{"formula": "InP ((110) face, n-type, clean UHV-cleaved surface, with Cr)", "source": "measured", "Schottky barrier for electrons [eV]": 0.45}
{"formula": "GaAs (n-type, highest reported value, with Sn, 300 K)", "source": "measured", "Schottky barrier for electrons [eV]": 0.82}
{"formula": "GaAs (n-type, very low metal deposition rate, with Ag)", "source": "measured", "Schottky barrier for electrons [eV]": 0.89}
{"formula": "GaAs ((-1-1-1) face, epitaxial contact deposited at about 600 C; approximate, with Sc0.32Er0.68As)", "source": "measured", "Schottky barrier for electrons [eV]": 0.63}
{"formula": "SiC (P63mc, (0001) face, 6H, with Cs)", "source": "measured", "Schottky barrier for electrons [eV]": 0.57}
{"formula": "SiC (P63mc, 4H, with Pt)", "source": "measured", "Schottky barrier for electrons [eV]": 1.9}
{"formula": "CuInS2 (I-42d, chalcopyrite, effective barrier height, with Au)", "source": "measured", "Schottky barrier for electrons [eV]": 0.83}
{"formula": "CdTe (n-type, chemically etched (Br in methanol) surface, approximate, with Co)", "source": "measured", "Schottky barrier for electrons [eV]": 0.7}